formula	elastic constant C23 (measured) [GPa]
Mg2SiO4 (olivine (forsterite))	78
CaB2Si2O8 (danburite, 298 K)	34
Mg2SiO4 (forsterite (olivine), 298 K)	73
LiAlSi2O6 (spodumene, 298 K)	69
Cd (hexagonal, 298 K)	41
U (α, 298 K)	107.91
Mg2SiO4 (forsterite, 298 K)	73.8
Mg0.94Fe0.06SiO3 (orthorhombic pyroxene, 298 K)	46.6
Ca0.591Na0.409Mg0.591Al0.409Si2O6 (omphacite, hydrous, about 710 ppm water)	66
Na0.396K0.005Mg0.537Ca0.550Fe0.072Cr0.022Ti0.007Mn0.001Al0.433Si1.971O6 (omphacite, hydrous, ~710 ppm water, 298 K)	66
Mg2SiO4 (forsterite)	72.6
Mg0.94Fe0.06SiO3 (orthorhombic pyroxene, 298 K)	46.6
Mg2SiO4 (forsterite, 300 K)	72.1
Al2BeO4 (chrysoberyl, 298 K)	128
Mg2GeO4 (olivine, 298 K)	66
HIO3 (α, constant electric field)	8
Mg2SiO4 (β)	105
CaSO4(H2O)2 (gypsum, 298 K)	24.2
Mg1.84Fe0.16SiO4 (olivine, 298 K)	78
YBa2Cu3O7 (oxygen content 7-x)	95
NH4LiSO4 (285.15 K)	23
NaMgF3 (orthorhombic perovskite, 298 K)	43
Mg2SiO4 (forsterite, 700 K)	69.7
SbSI (paraelectric (phase I), constant electric displacement, 295 K)	15.8